composition, source, unit cell
"Au6Hg5 (P63/mcm, aurihydrargyrumite)", lab-measured, "a = 7 Å, c = 10.15 Å"
"AgVF6 (powder, tetragonal KNbF6 type)", lab-measured, "a = 4.9 Å, c = 9.42 Å"
"Au0.466Ag0.121Cu0.413 (Fm-3m, fcc, nominal composition, quenched from 600 C)", lab-measured, a = 3.9 Å
"ZrBr (R-3m, powder)", lab-measured, "a = 3.5 Å, c = 28.07 Å"
KIO4 (tetragonal), lab-measured, "a = 5.73 Å, c = 12.65 Å"
Ca3(AsO4)2(H2O)10 (triclinic), lab-measured, "a = 12.56 Å, b = 12.16 Å, c = 6.2 Å"
"LaNi4.5Al0.5 (P6/mmm, powder, nominal composition, 298 K)", lab-measured, "a = 5.04 Å, c = 4.02 Å"
"CdSnP2 (I-42d, chalcopyrite, 298 K)", lab-measured, "a = 5.9 Å, c = 11.52 Å"
NH4BF4 (powder), lab-measured, "a = 9.08 Å, b = 5.68 Å, c = 7.28 Å"
NbB (CrB type), lab-measured, a = 3.29 Å
LiB3O5, lab-measured, b = 7.38 Å
BaHo0.5Ta0.5O3 (perovskite), lab-measured, a = 8.44 Å
Al7N5O3 (21R), lab-measured, a = 3.05 Å
"Hg3In2Te6 (disordered zincblende, disordered phase, stable above 595 K)", lab-measured, a = 6.29 Å
"FeAsS (arsenopyrite, natural crystal, slightly As-rich)", lab-measured, a = 5.74 Å
"Nb3Sn (layer grown on Nb sheet, 81 K)", lab-measured, a = 5.28 Å
"PuIrGa5 (P4/mmm, HoCoGa5 type)", lab-measured, "a = 4.32 Å, c = 6.82 Å"
GdCl3(H2O)6 (298 K), lab-measured, c = 7.93 Å
TbH3 (hexagonal), lab-measured, "a = 3.7 Å, c = 6.66 Å"
NiSb2 (nisbite), lab-measured, "a = 5.16 Å, b = 6.3 Å, c = 3.84 Å"
CuIn3Se5 (tetragonal ordered vacancy compound), lab-measured, "a = 5.76 Å, c = 11.52 Å"
Ni3(PO4)2(H2O)8 (arupite), lab-measured, "a = 9.89 Å, b = 13.22 Å, c = 4.64 Å"
TlBa2CaCu2O7 (Tl-1212), lab-measured, "a = 3.85 Å, c = 12.7 Å"
Na3HSiO4(H2O)2 (high-temperature form), lab-measured, "a = 10.38 Å, b = 10.05 Å, c = 11.41 Å"
CO2 (cP12), lab-measured, a = 5.57 Å
"Ca4Mn6(AsO4)4(OH)8(H2O)18 (wallkilldellite, hexagonal)", lab-measured, "a = 6.51 Å, c = 23.49 Å"
"Li2(Si0.25Ge0.75)2O5 (orthorhombic, Abm2 setting)", lab-measured, "a = 5.99 Å, b = 15.05 Å, c = 4.94 Å"
Ti3B4 (orthorhombic), lab-measured, "a = 3.26 Å, b = 13.73 Å, c = 3.04 Å"
Pb5S2I6 (monoclinic), lab-measured, a = 14.34 Å
"HoNi2Ge2 (I4/mmm, CeAl2Ga2 type)", lab-measured, "a = 4.02 Å, c = 9.76 Å"
"Ag3(HN2O2S)(NH3)(H2O) (Pcam setting, 108 K)", lab-measured, "a = 11.81 Å, b = 9.66 Å, c = 6.58 Å"
"FeSe (P4/nmm, B10)", lab-measured, "a = 3.77 Å, c = 5.53 Å"